Reported measurements

| compound | static permittivity, measured |
|---|---|
| NaCl (film, thin film about 1 um thick, at 0.1 kHz, lossy) | 5.1 |
| Mg2Al4Si5O18 (ceramic, cordierite, microwave frequency, solid-state reaction, not fully dense) | 6.2 |
| Sr3MgTa2O9 (ceramic, perovskite, microwave, 7 GHz) | 22 |
| Li2SO4(H2O) (tensor component 11, along x1 axis, 298 K) | 5.6 |
| ZnS (low frequency) | 9.6 |
| CaF2 (Fm-3m, fluorite, at 2 MHz, 293 K) | 6.8 |
| Si3N4 (amorphous, film, approximate) | 7.5 |
| BN (pyrolytic, textured; microwave substrate value, in the basal plane) | 5.1 |
| HfO2 (film, monoclinic, mainly monoclinic, ALD film) | 26 |
| Ag3AsS3 (R3c, proustite, along c, 295 K) | 21 |
| Fe3(PO4)2(H2O)8 (vivianite, at 50 Hz) | 8.2 |
| BaTiO3 (constant stress (free), along c) | 168 |